Laboratory data

[lab-measured] Fe0.8Al0.2 (powder, bcc, mechanically alloyed, nanocrystalline, approximate value for all compositions, 298 K): unit cell = a = 2.91 Å
[lab-measured] CaAl2Si2O8 (anorthite): unit cell = a = 8.2 Å, b = 13 Å, c = 14.2 Å
[lab-measured] Fe4N (cubic): unit cell = a = 3.79 Å
[lab-measured] Ir (Fm-3m, fcc): unit cell = a = 3.86 Å
[lab-measured] Sr5Ga3F19: unit cell = a = 14.22 Å, c = 7.272 Å
[lab-measured] Li5Ga5Zn8Ge9O36 (spinel-like, cubic primitive): unit cell = a = 8.24 Å
[lab-measured] CaCO3 (vaterite): unit cell = a = 7.151 Å, c = 16.94 Å
[lab-measured] TiFe2 (P63/mmc, C14 (MgZn2 type), 298 K): unit cell = c = 7.836 Å